Reported measurements

Researchers measured U (polycrystal, β, mean of two values, for Fe, 974 K) and found that its diffusion coefficient is 8.71e-09 cm²/s.
When CoO (chemical diffusion coefficient, undoped, pO2 0.21 atm, for Co, 1273 K) is measured, the diffusion coefficient is 8.5e-07 cm²/s.
Researchers measured HgTe (interdiffusion, metal saturated, extrapolated to pure compound, for Cd, 723 K) and found that its diffusion coefficient is 5e-12 cm²/s.
Researchers measured Ti0.901Mo0.099 (bcc, impurity diffusion, for Zr, 1473 K) and found that its diffusion coefficient is 6.08e-09 cm²/s.
Researchers measured MgH2 (P42/mnm, tetragonal, for H, 306 K) and found that its diffusion coefficient is 1.1e-16 cm²/s.
Researchers measured Si (for Fe, 1273 K) and found that its diffusion coefficient is 2.64e-06 cm²/s.
When CoFe2O4 (self-diffusion, for Co, 1403 K) is measured, the diffusion coefficient is 3.5e-11 cm²/s.
Researchers measured GaAs (gallium sulfide and arsenic sources X and Y (1:2 and 2:1), higher arsenic pressure, for S, 1133 K) and found that its diffusion coefficient is 1e-12 cm²/s.
When Fe (chemical diffusion from pure Cr, for Cr, 1423 K) is measured, the diffusion coefficient is 6.8e-10 cm²/s.
Researchers measured Fe (α, for C, 1058 K) and found that its diffusion coefficient is 1.76e-06 cm²/s.
Researchers measured Al2O3 (amorphous, film, effective value, Zn-implanted amorphous layer, 6e16 Zn/cm2, for Zn, 1173 K) and found that its diffusion coefficient is 5.3e-15 cm²/s.
When Cu (low Zn concentration, for Zn, 1000 K) is measured, the diffusion coefficient is 3.67e-11 cm²/s.
Researchers measured Si (for Cr, 1373 K) and found that its diffusion coefficient is 2e-06 cm²/s.
Researchers measured Li0.17V6O13 (perpendicular to (010) face, for Li, along b, 393 K) and found that its diffusion coefficient is 3.5e-08 cm²/s.
When MgO (ceramic, lattice diffusion, doped 0.53 cation% Fe, pO2 ~1e5 Pa, for Mg, 1623 K) is measured, the diffusion coefficient is 2.3e-12 cm²/s.
When UO2 (effective, from in-pile release analysis, for Xe, 1429 K) is measured, the diffusion coefficient is 2.3e-15 cm²/s.